{"formula": "FeCl3 (R-3)", "source": "experimental", "Néel temperature [K]": 10}
{"formula": "CsFeCl3(H2O)2 (Pcca)", "source": "experimental", "Néel temperature [K]": 12.75}